Some typical values of the bandgap are 2.26 eV for gallium(III) phosphide (GaP), 0.7 eV for gallium antimonide (GaSb), 2.84 eV for gallium sesquisulfide and 2.55 eV for Ga₄SnSe₇.